formula	piezoelectric coefficient e31 (experimental) [C/m²]
Pb0.988(Ti0.48Zr0.52)0.976Nb0.024O3 (ceramic)	-5.4
AlN (film, effective thin-film e31,f; sputtered)	-1.1
PbZr0.48Ti0.52O3 (film, effective thin-film e31,f, on MgO)	-4
ZnO (film, effective thin-film coefficient e31,f)	-1
Pb(Zr0.54Ti0.46)O3 (ceramic, poled, derived from measured d and compliances, 298 K)	-1.9
AlN (film, effective film coefficient e31,f, on Pt/Si3N4/SiO2/Si)	-1